Measured properties

composition & method & density [g/cm³] \\
\hline
NaNO2 (orthorhombic) & experiment & 2.2 \\
Ni0.438Fe0.562 (polycrystal, solid solution, composition converted from nominal wt%, annealed in H2 at 1140 C) & experiment & 8.2 \\
SiO2 (amorphous, quartz glass, 293 K) & experiment & 2.2 \\
K2Au2Sn2S6 (tetragonal, X-ray density from lattice parameters) & experiment & 4.9 \\
Ca6Si2O7(OH)6 (tricalcium silicate hydrate, hexagonal) & experiment & 2.6 \\
Ca3Al2N4 (monoclinic, second polymorph, calculated from X-ray cell) & experiment & 3.2 \\
Ru (hexagonal, 293 K) & experiment & 12 \\
NH4HSO4 (listed as specific gravity) & experiment & 1.8 \\
NH4NO3 (orthorhombic, 298 K) & experiment & 1.7 \\
Cd3P2 (300 K) & experiment & 5.6 \\
AgCNO (cyanate) & experiment & 4 \\
AgGaGe2Se6 (orthorhombic, calculated from X-ray cell) & experiment & 5 \\